According to lab measurements, Cu0.53Ni0.47 (nominal 55Cu-45Ni by weight, 300 K) has a resistivity of 47.5 μΩ cm.
In the laboratory, Al (293 K) shows a resistivity of 2.827 μΩ cm.
In the laboratory, Pt0.949Os0.051 (5 wt% Os alloy, 293 K) shows a resistivity of 24 μΩ cm.
In the laboratory, Na (printed as conductivity, 293 K) shows a resistivity of 4.55 μΩ cm.
According to lab measurements, Cu3Au (equilibrium atomic order at 150 C; measurement temperature not clearly stated) has a resistivity of 5.5 μΩ cm.
In the laboratory, Al (573 K) shows a resistivity of 5.9 μΩ cm.
According to lab measurements, Fe0.052Ni0.948 (5 wt% Fe, 100 K) has a resistivity of 3.34 μΩ cm.
According to lab measurements, Pd (polycrystal, 78.2 K) has a resistivity of 1.73 μΩ cm.
In the laboratory, CeC2 (I4/mmm, polycrystal, CaC2 type, hot-pressed, 3-20% porosity, 293 K) shows a resistivity of 60 μΩ cm.
In the laboratory, Cs (Im-3m, bcc, electrical conductivity, 300 K) shows a resistivity of 20 μΩ cm.
According to lab measurements, CoSi2 (film, sputter-deposited film) has a resistivity of 30 μΩ cm.
According to lab measurements, Tm (P63/mmc, hcp, 298 K) has a resistivity of 67.6 μΩ cm.
In the laboratory, C6Li (stage 1, in the basal plane, 300 K) shows a resistivity of 4 μΩ cm.
In the laboratory, Au (film, electroplated coating) shows a resistivity of 2.4 μΩ cm.
According to lab measurements, YBa2Cu3O7 (film, sputtered film, mainly c-axis oriented, oxygen content not measured, 300 K) has a resistivity of 350 μΩ cm.
In the laboratory, Hg2.91SbF6 (conductivity, along metallic chains, in the basal plane, 295 K) shows a resistivity of 110 μΩ cm.